## In (77 K)
Experimental results
elastic constant C33: 50.8 GPa

## ZrSiO4 (I41/amd, zircon, nonmetamict)
Experimental results
elastic constant C33: 490 GPa

## C (graphite, highly oriented pyrolytic graphite)
Experimental results
elastic constant C33: 33 GPa

## SiO2 (β-SiO2, 873 K)
Experimental results
elastic constant C33: 110 GPa